Laboratory data

Co(NH3)6(BF4)2 (J1_1 (K2PtCl6 type)) | measured | unit cell a = 11.3 Å
BaSnS3 (monoclinic) | measured | unit cell a = 24.49 Å, b = 6.36 Å, c = 23.11 Å